Laboratory data

Experiment gives Ti (commercial purity) a Poisson's ratio of 0.32.

Experiment gives SiC a Poisson's ratio of 0.168.

Experiment gives MgBaF4 (orthorhombic, Hill average of single-crystal constants, 293 K) a Poisson's ratio of 0.269.

Experiment gives Al2O3 (ceramic, near-full-density sintered or hot-pressed) a Poisson's ratio of 0.23.

Experiment gives ZrO2 (ceramic, sintered, approximate, 298 K) a Poisson's ratio of 0.25.

Experiments find that Fe80B20 (amorphous, quenched ribbon, Allied Chemical sample, 298 K) has a Poisson's ratio of 0.3.

Experiments find that Cu (polycrystal, hot-rolled, average value) has a Poisson's ratio of 0.33.

Experiments find that Al2O3 (sapphire, typical value) has a Poisson's ratio of 0.29.

Experiments find that Al2O3 has a Poisson's ratio of 0.207.

Experiment gives B2O3 (amorphous, 293 K) a Poisson's ratio of 0.26.

Experiments find that MgO (Fm-3m, periclase, isotropic average from single crystal, 298 K) has a Poisson's ratio of 0.182.

Experiments find that Co (ε) has a Poisson's ratio of 0.31.